Measurements on TbCo4B yield a Curie temperature of 450 K.

By experiment, one obtains for MnZn3 (hcp, disordered, quenched; approximate) a Curie temperature of 250 K.

By experiment, one obtains for Cr0.1(Bi0.22Sb0.78)1.9Te3 (film, uniformly doped thin film, approximate, zero field) a Curie temperature of 9 K.

By experiment, one obtains for Y(Mn0.5Fe0.5)2 a Curie temperature of 180 K.

Measurements on Ni0.4Mg0.6Fe2O4 (Fd-3m, spinel) yield a Curie temperature of 786 K.

By experiment, one obtains for EuO (undoped) a Curie temperature of 69.5 K.

Measurements on La(Fe0.94Co0.06)11.9Si1.1 (Fm-3c, NaZn13 type) yield a Curie temperature of 274 K.

Measurements on Li0.30Mn0.35Zn0.30Fe2.05O4 (ceramic) yield a Curie temperature of 660 K.

By experiment, one obtains for HoNi4B a Curie temperature of 6 K.

By experiment, one obtains for Mn0.347Zn0.730Fe1.923O4 (powder, franklinite (spinel), natural sample, unannealed, A-site cation ordering) a Curie temperature of 178 K.

By experiment, one obtains for Y2Ni17 a Curie temperature of 149 K.

Measurements on Co2CrAl (Fm-3m, L2_1) yield a Curie temperature of 334 K.

By experiment, one obtains for ErFe0.8Mn1.2 (Fd-3m, powder, C15 (MgCu2 type)) a Curie temperature of 136 K.

Measurements on Ba3Fe2TeO9 (hexagonal perovskite, ferrimagnetic) yield a Curie temperature of 228 K.

By experiment, one obtains for Fe (monolayer, one monolayer on W(110), Ag covered) a Curie temperature of 296 K.

By experiment, one obtains for MnAs (P63/mmc, NiAs type, first-order, with structural transition to MnP type) a Curie temperature of 318 K.

By experiment, one obtains for CuCr2O4 (tetragonally distorted spinel (hausmannite type)) a Curie temperature of 135 K.

Measurements on Fe0.75Al0.05Si0.2 (Fm-3m, D03) yield a Curie temperature of 789 K.

By experiment, one obtains for NdCo2.5Fe1.5B a Curie temperature of 709 K.

Measurements on Y3Ga0.75Fe4.25O12 (garnet) yield a Curie temperature of 460 K.

Measurements on CsMnCr(CN)6 (Prussian blue analogue, ferrimagnetic ordering temperature) yield a Curie temperature of 90 K.

Measurements on CePt3B (P4mm, polycrystal, approximate; weak ferromagnetic transition below the antiferromagnetic one) yield a Curie temperature of 6 K.

By experiment, one obtains for La0.65Ca0.35Mn0.5V0.5O3 a Curie temperature of 208 K.

Measurements on La0.95Ag0.05MnO3 yield a Curie temperature of 200 K.

Measurements on RhMnAs (ferromagnetic only above 158 K, first-order transition to antiferromagnet below) yield a Curie temperature of 200 K.

By experiment, one obtains for Ni2Mn0.75Cu0.25Ga (martensite) a Curie temperature of 307 K.

Measurements on Ba2MnZnFe12O22 (Y-type hexaferrite) yield a Curie temperature of 373 K.

Measurements on UGa2 (P6/mmm, AlB2 type) yield a Curie temperature of 130 K.

By experiment, one obtains for CeCuSi (P6/mmm, AlB2 type) a Curie temperature of 15.5 K.

Measurements on Co0.97Ni0.03Fe2O4 yield a Curie temperature of 786 K.

By experiment, one obtains for UAs0.65Se0.35 (approximate) a Curie temperature of 138 K.

Measurements on NiMnSb yield a Curie temperature of 730 K.